H2O (P63/mmc, ice Ih, 213.15 K) was studied experimentally, and its thermal conductivity equals 0.03 W/(cm K).
MgAl2O4 (Fd-3m, spinel) was studied experimentally, and its thermal conductivity equals 0.2 W/(cm K).
As measured, BN (F-43m, polycrystal, zincblende, 298 K) is found to have a thermal conductivity of 8 W/(cm K).
As measured, Au (purity at least 99.9%, 300 K) is found to have a thermal conductivity of 3.1 W/(cm K).
Ta (70 K) was studied experimentally, and its thermal conductivity equals 0.62 W/(cm K).
As measured, Al is found to have a thermal conductivity of 2.2 W/(cm K).
As measured, S (polycrystal, 373.2 K) is found to have a thermal conductivity of 0.0015 W/(cm K).
As measured, Th0.736U0.264O2 (solid solution, 423.2 K) is found to have a thermal conductivity of 0.05 W/(cm K).
B12As2 (rhombohedral, averaged over crystal directions, 390 K) was studied experimentally, and its thermal conductivity equals 0.92 W/(cm K).
La (α, hexagonal) was studied experimentally, and its thermal conductivity equals 0.14 W/(cm K).
As measured, SiC is found to have a thermal conductivity of 4.8 W/(cm K).
Ti (hexagonal) was studied experimentally, and its thermal conductivity equals 0.21 W/(cm K).
As measured, W (bcc, 298 K) is found to have a thermal conductivity of 1.9 W/(cm K).
YB68 (fcc, 170 K) was studied experimentally, and its thermal conductivity equals 0.02 W/(cm K).
NiO (194 K) was studied experimentally, and its thermal conductivity equals 0.82 W/(cm K).
As measured, Cu (highly purified specimen, 1000 K) is found to have a thermal conductivity of 3.5 W/(cm K).